{"formula": "La1.85Sr0.15Cu0.7Ni0.3O4 (Curie-Weiss fit with temperature-independent term, up to room temperature, for Ni)", "source": "measured", "effective paramagnetic moment [μB]": 1.8}
{"formula": "Eu2O3 (Van Vleck paramagnet, typically evaluated at 300 K, for Eu)", "source": "measured", "effective paramagnetic moment [μB]": 3.34}
{"formula": "Pr2(SO4)3(H2O)8 (from room-temperature susceptibility, Curie law without Weiss constant, for Pr, 298 K)", "source": "measured", "effective paramagnetic moment [μB]": 3.47}
{"formula": "Eu2(SO4)3(H2O)8 (mean moment at 300 K, for Eu, 300 K)", "source": "measured", "effective paramagnetic moment [μB]": 3.278}
{"formula": "PuRh2 (Fd-3m, cubic Laves phase (MgCu2 type), modified Curie-Weiss fit, bare value before renormalisation, for Pu)", "source": "measured", "effective paramagnetic moment [μB]": 0.88}
{"formula": "K2RuCl6 (for Ru, 298 K)", "source": "measured", "effective paramagnetic moment [μB]": 2.8}
{"formula": "DyH2 (polycrystal, for Dy)", "source": "measured", "effective paramagnetic moment [μB]": 10.8}
{"formula": "CoSO4 (for Co)", "source": "measured", "effective paramagnetic moment [μB]": 5.18}